Experiments find that La2O3 (film, at 550 nm, wavelength approximate) has a refractive index of 1.9.
Experiment gives ScF3 (film, at 600 nm) a refractive index of 1.5.
Experiment gives Y4MgSi3O13 (P63/m, at 589 nm, apatite, along c) a refractive index of 1.8.
Experiments find that Si (amorphous, film, at 1550 nm, telecom C-band, hydrogenated a-Si:H waveguide) has a refractive index of 3.4.